compound, source, density [g/cm³]
"C (P63/mmc, hexagonal diamond, theoretical density)", experimental, 3.51
"S (beta, monoclinic)", experimental, 1.96
Sn5Te3O7, experimental, 7.34
Ti2SC (211 MAX phase), experimental, 4.6